- Ir0.1Zr0.9 (P63/mmc, A3): superconducting temperature (measured) 5.5 K
- Nb3Ge (Pm-3n, film, A15, midpoint, sputtered film): superconducting temperature (measured) 22 K
- NbN (film, strongly disordered film, Tc suppressed by disorder): superconducting temperature (measured) 1.6 K
- Nb0.62Pt0.38 (P42/mnm, D8_b (sigma, FeCr type)): superconducting temperature (measured) 4.2 K